[measured] Cu2Ce2(UO2)(CO3)5(OH)2(H2O)1.5 (P6/mmm, astrocyanite-(Ce), natural, Nd-bearing): unit cell = a = 14.96 Å, c = 26.86 Å
[measured] Ba10(PO4)6Cl2 (apatite): unit cell = c = 7.647 Å
[measured] Fe3(PO4)2(H2O)8 (vivianite): unit cell = a = 10.021 Å, b = 13.441 Å, c = 4.721 Å
[measured] MoS2 (R3m, 3R): unit cell = a = 3.17 Å, c = 18.38 Å
[measured] CrI3 (CrCl3 type): unit cell = a = 6.85 Å, c = 19.89 Å
[measured] Li3As (P63/mmc, Na3As type): unit cell = a = 4.39 Å, c = 7.81 Å
[measured] GdB4 (P4/mbm, tetragonal, UB4 type): unit cell = a = 7.12 Å, c = 4.05 Å
[measured] Cu2ZnSnS4 (tetragonal): unit cell = a = 5.42 Å
[measured] Ba2YCu3O7 (orthorhombic cell): unit cell = a = 3.82 Å, b = 3.885 Å
[measured] Mn3Zn0.41Ag0.41N (Pm-3m, polycrystal, antiperovskite, 298 K): unit cell = a = 3.919 Å
[measured] Ag2MnSnSe4 (cubic): unit cell = a = 5.49 Å
[measured] Al4.8Si1.2O9.6 (mullite): unit cell = a = 7.579 Å, b = 7.683 Å